By experiment, one obtains for CdS (hexagonal, class 6mm) a piezoelectric coefficient e15 of -0.21 C/m². Measurements on (Pb0.85Nd0.10)(Ti0.99Mn0.01)O3 (ceramic, poled, derived from measured d and compliances, 298 K) yield a piezoelectric coefficient e15 of 4.85 C/m².